CuTlTe2's band gap is approximately 0.9 eV. The band gap of MnTe is 1.3 eV.